Measurements on ZnSe (with Ge) yield a size of the valence band offset of 1.62 eV.